Se (monoclinic, to orthorhombic) | experimental | transition pressure 28 GPa